Q: What formation enthalpy has been measured for VC (cubic face-centered)?
A: -24.1 kcal/mol.

Q: What formation enthalpy has been measured for Sr(ClO4)2(N2H4)2?
A: -183.23 kcal/mol.

Q: What formation enthalpy has been measured for Ca2Pb (298 K)?
A: -51.5 kcal/mol.

Q: What formation enthalpy has been measured for LiF (293 K)?
A: -145.5 kcal/mol.

Q: What formation enthalpy has been measured for NaI (Fm-3m, rock salt)?
A: -69 kcal/mol.

Q: What formation enthalpy has been measured for BaSe (298 K)?
A: -94 kcal/mol.

Q: What formation enthalpy has been measured for SnO2 (crystalline)?
A: -137.8 kcal/mol.

Task: give the experimental result for CuSeO4(H2O)5 (298 K).
Answer: formation enthalpy -466.96 kcal/mol